compound	linear thermal expansion coefficient (experimental) [10⁻⁶/K]
Pt (288 K)	8.6
CaC2 (cubic)	10.1
Mg (>99% pure)	27
GeO2 (amorphous, glass, 298 to 573 K)	7.63
Cu	16.85
CuI (300 to 875 K)	25.2
FeS2 (pyrite, 298 K)	8.4
Ni (573 to 673 K)	16.8